Experiments find that Au (at 191.6 nm) has an extinction coefficient of 1.203.
Experiment gives Si (at 564 nm) an extinction coefficient of 0.032.
Experiments find that Au (at 5000 nm) has an extinction coefficient of 32.8.
Experiments find that Au (at 1550 nm) has an extinction coefficient of 10.1.
Experiments find that Cu (at 124 nm) has an extinction coefficient of 0.82.
Experiment gives Ge (at 413.3 nm) an extinction coefficient of 2.145.
Experiments find that Ni (film, at 2.362 nm) has an extinction coefficient of 0.00073.
Experiment gives C (amorphous, film, at 632 nm, diamond-like carbon, laser-ablated from graphite, 248 nm, 1.4e8 W/cm2, 15-27% sp2) an extinction coefficient of 0.035.
Experiments find that Ni (film, at 650 nm) has an extinction coefficient of 3.8.
Experiments find that GaAs (at 543 nm) has an extinction coefficient of 0.31.
Experiments find that Si3N4 (amorphous, film, at 248 nm) has an extinction coefficient of 0.005.
Experiments find that Cu0.735Ni0.265 (at 589.3 nm, composition converted from 25 vol% Ni) has an extinction coefficient of 3.46.
Experiment gives GaAs (at 248 nm) an extinction coefficient of 4.08.
Experiment gives Ga (at 589.3 nm) an extinction coefficient of 5.4.
Experiment gives LiF (at 82.11 nm) an extinction coefficient of 0.68.
Experiments find that Ti (polycrystal, at 539.1 nm) has an extinction coefficient of 2.56.